Measured properties

composition	density (measured) [g/cm³]
Fe2O3 (true specific gravity after heating at 1000 C)	5.195
TiO2 (300 K)	4.2
OsF6	4.1
Nb3B2 (P4/mbm, D5a, tetragonal, calculated from lattice constants)	7.99